Laboratory data

Gd | measured | density 8 g/cm³
BaMgGe (P4/nmm, anti-PbFCl type, from cell volume) | measured | density 4.56 g/cm³
Zn3B4O9 (triclinic) | measured | density 4.22 g/cm³
Co | measured | density 8.96 g/cm³